- Ag2SO4 (mean Ag-O distance, for Ag-O): bond length (experimental) 2.5 Å
- LiZn2Mo3O8 (Mo1-O2 bond, for Mo-O): bond length (experimental) 2.003 Å
- Gd2Cl3 (C2/m, Gd2Cl3 type, shared octahedron edge, shortest Gd-Gd distance, for Gd-Gd): bond length (experimental) 3.371 Å
- MgSiO3 (R-3, ilmenite, mean over the six bonds of the octahedral site, for Si-O): bond length (experimental) 1.799 Å
- HgI2 (β, for Hg-I): bond length (experimental) 2.62 Å
- NH4Ag(SCN)2 (P21/c, for Ag-S): bond length (experimental) 2.474 Å
- Sm0.75Y0.25S (Fm-3m, rock salt, for Y-S, 300 K): bond length (experimental) 2.77 Å
- PdTe2 (CdX2 type (layered), for Pd-Te): bond length (experimental) 2.693 Å
- RuS2 (Pa-3, pyrite, for S-S): bond length (experimental) 2.13 Å
- B (approximate, within B12 icosahedron, for B-B): bond length (experimental) 1.76 Å
- Cs (for Cs-Cs, 5 K): bond length (experimental) 5.235 Å
- Tl2Ba2CaCu2O8 (2212, to O2 site; Tl displaced, partly Cu-substituted, for Tl-O, 296 K): bond length (experimental) 1.993 Å
- BaMn2P2 (I4/mmm, ThCr2Si2 type, for Mn-P): bond length (experimental) 2.45 Å
- Yb2Si2O7 (RE Di C, mean over 6-coordinated Yb site, for Yb-O): bond length (experimental) 2.24 Å
- La2Ni5C3 (tetragonal, for C-C): bond length (experimental) 1.42 Å
- Na4Sn2Ge4O12(OH)4 (P-1, shortest at Na(1) site, for Na-O): bond length (experimental) 2.297 Å
- Mg2SiO4 (Fd-3m, γ, spinel type (ringwoodite), for Mg-O): bond length (experimental) 2.07 Å
- Zn (P63/mmc, hcp, for Zn-Zn): bond length (experimental) 2.65 Å
- RhSb3 (Im-3, skutterudite, for Rh-Sb): bond length (experimental) 2.621 Å
- CaSiO3 (wollastonite, mean of tetrahedron, site Si2, for Si-O): bond length (experimental) 1.62 Å
- Cs2Te4O12 (R-3m, Te(1) site, tetravalent Te, six equal bonds, for Te-O): bond length (experimental) 2.104 Å
- LiI (for Li-I): bond length (experimental) 3.025 Å
- Na1.7Ti6O11 (P42/mnm, shortest, Ti(2)-O(1), for Ti-O): bond length (experimental) 1.926 Å
- CsH3(SeO3)2 (P-1, phase I, Se(1)-O(3), for Se-O, 298 K): bond length (experimental) 1.688 Å
- ZrSiO4 (I41/amd, zircon, for Si-O): bond length (experimental) 1.62 Å
- Y3Fe5O12 (Ia-3d, garnet, tetrahedral Fe site, for Fe-O): bond length (experimental) 1.865 Å
- ZrSiO4 (I41/amd, zircon, mean over the polyhedron, for Si-O): bond length (experimental) 1.61 Å
- AgI (tetrahedrally bonded form, for Ag-I): bond length (experimental) 2.81 Å
- MoSi2 (tetragonal, for Mo-Si): bond length (experimental) 2.62 Å
- RbPaF6 (K2ZrF6 type, mean of 10 distances, for Rb-F): bond length (experimental) 2.96 Å
- ICl (α, intramolecular, first of two inequivalent molecules, for I-Cl): bond length (experimental) 2.44 Å
- CuBr (crystal value listed beside melt, for Cu-Br): bond length (experimental) 2.47 Å